Laboratory data

- Zr (P63/mmc, hcp): linear thermal expansion coefficient (lab-measured) 5 10⁻⁶/K
- TiC (773 K): linear thermal expansion coefficient (lab-measured) 8 10⁻⁶/K